Reported measurements

Mn2Te3O8 (Zn2Te3O8 type, monoclinic) was studied experimentally, and its unit cell equals a = 12.87 Å, b = 5.39 Å, c = 11.88 Å.

As measured, Cu2GeTe3 (tetragonal, cell with c/a near 1) is found to have a unit cell of a = 5.958 Å, c = 5.935 Å.